Experimental results

formula	unit cell (measured)
Fe2O3 (α, Ni-doped, Ni/Fe ratio 0.10)	a = 5.054 Å, c = 13.782 Å
NbCoSb (F-43m, half-Heusler, JCPDS reference card)	a = 5.897 Å
CoMn2O4 (tetragonal spinel, pseudocubic spinel cell, 1073 K)	a = 8.1 Å, c = 9.25 Å
CdCe6Si2S14 (hexagonal)	c = 5.688 Å
CuN6 (orthorhombic, 298 K)	a = 13.48 Å, b = 3.08 Å, c = 9.08 Å
Si (Ia-3, dense form, cubic)	a = 6.64 Å
Nd6Fe11Ga3 (La6Co11Ga3 type)	a = 8.043 Å, c = 23.023 Å
YPd2Sn (Fm-3m, MnCu2Al type)	a = 6.702 Å
BeTe (cF8)	a = 5.62 Å
Ge (internal X-ray standard, 99.9999% pure, 298 K)	a = 5.658 Å
AlO(OH) (boehmite)	c = 3.69 Å
HgGa2Te4 (tetragonal defect chalcopyrite type)	a = 6.025 Å